Experimental results

Q: What extinction coefficient has been measured for Au (film, at 250 nm)?
A: 1.87.

Q: What extinction coefficient has been measured for Cr (at 633 nm)?
A: 3.3.

Q: What extinction coefficient has been measured for Ag (at 550 nm, bulk metal)?
A: 3.32.

Q: What extinction coefficient has been measured for MgO (at 60 nm)?
A: 0.723.

Q: What extinction coefficient has been measured for SiO (amorphous, at 10600 nm, 298 K)?
A: 0.8.

Q: What extinction coefficient has been measured for FeAl2 (at 505 nm)?
A: 2.36.

Task: give the experimental result for Al (film, at 400 nm, 298 K).
Answer: extinction coefficient 4.45

Q: What extinction coefficient has been measured for Cu (at 589 nm)?
A: 2.57.